{"formula": "ZrB2", "source": "experimental", "Young's modulus [GPa]": 495}